In the laboratory, CsPbCl3 (Pm-3m, cubic perovskite, from Hill average velocities, elastic, 323 K) shows a Debye temperature of 119 K.
In the laboratory, V (Im-3m, bcc, approximate, calorimetric) shows a Debye temperature of 360 K.
According to lab measurements, Gd0.7Ca0.3MnO3 (Pnma, polycrystal, orthorhombic, approximate, from low-temperature specific heat, calorimetric) has a Debye temperature of 545 K.
According to lab measurements, Fe (average over temperature range, calorimetric) has a Debye temperature of 453 K.
According to lab measurements, As (approximate value) has a Debye temperature of 285 K.
According to lab measurements, Cd (P63/mmc, hcp) has a Debye temperature of 188 K.
According to lab measurements, As2O5 (from specific heat at T near half the Debye temperature, calorimetric) has a Debye temperature of 240 K.
In the laboratory, Sn (elastic) shows a Debye temperature of 185 K.